- ZnS (P63mc, wurtzite, 0 K): band gap (measured) 3.91 eV